Measured properties

- LiNbO3 (constant stress, along c): static permittivity (lab-measured) 30
- Sr2HoNbO6 (ceramic, microwave frequency): static permittivity (lab-measured) 32
- BiFe0.99Zn0.01O3 (R3c, film, distorted perovskite R3c, at 100 kHz, sol-gel film annealed in O2): static permittivity (lab-measured) 169
- La0.5Sr0.5Al0.5Ti0.5O3 (ceramic, at 9.7 GHz): static permittivity (lab-measured) 35.9
- Ca5(PO4)3OH (ceramic, hydroxyapatite, at 100 kHz, sintered at 1000 C): static permittivity (lab-measured) 10.8
- Ba4Sm9.333(Ti0.95Sn0.05)18O54 (ceramic, at microwave frequency): static permittivity (lab-measured) 76
- PbBr2 (radio-frequency, at wavelength 100 (unit not stated)): static permittivity (lab-measured) 41.79
- BaZnF4 (MHz region, along b): static permittivity (lab-measured) 17
- PbSe (film, 8.7e+17 carriers per cm³, p-type epitaxial on NaCl, oscillator fit): static permittivity (lab-measured) 212
- YHoBaCuO5 (ceramic, microwave frequency): static permittivity (lab-measured) 13.9
- PbF2 (298 K): static permittivity (lab-measured) 26.3
- (Bi0.5Na0.5)0.94Ba0.06TiO3 (ceramic, Ce-doped, eps33 at constant stress, poled): static permittivity (lab-measured) 914
- KH2PO4 (clamped (constant strain), along c, 298 K): static permittivity (lab-measured) 21
- CdSe (low frequency): static permittivity (lab-measured) 9.3
- PbTe (approximate value, 0 K): static permittivity (lab-measured) 1500
- BaTiO3 (clamped, along poling axis): static permittivity (lab-measured) 1260